compound & method & magnetic order \\
\hline
SmNi4B & experiment & ferromagnetic \\
MnTe2 (ordering of the first kind, 4.2 K) & experiment & antiferromagnetic \\
Ca2RuO4 (canted, Mott insulator) & experiment & antiferromagnetic \\
Ga0.95Mn0.05As (film) & experiment & ferromagnetic \\
Sr2CuO2Cl2 (I4/mmm, K2NiF4 type) & experiment & antiferromagnetic \\
CuFe2O4 (spinel) & experiment & ferrimagnetic \\
PuFe2 (Fd-3m, C15 Laves (MgCu2 type)) & experiment & ferromagnetic \\
BiFeO3 (R3c, distorted perovskite, bulk, G-type with spiral spin structure) & experiment & antiferromagnetic \\
NiSO4 & experiment & antiferromagnetic \\
Mn0.1Ti0.9O (Fm-3m, ceramic, NaCl type) & experiment & antiferromagnetic \\
NdFe4As12 (Im-3, filled skutterudite) & experiment & ferromagnetic \\
ErNi2B2C (I4/mmm) & experiment & antiferromagnetic \\